Laboratory data

Q: What bond length has been measured for PuBr3 (Cmcm, PuBr3 type, two shortest of eight bonds, for Pu-Br)?
A: 3.06 Å.

Q: What bond length has been measured for KN3 (I4/mcm, for K-N)?
A: 2.963 Å.